Laboratory data

In the laboratory, LiNd9(SiO4)6O2 (P63/m, powder, apatite) shows a unit cell of a = 9.529 Å, c = 6.994 Å.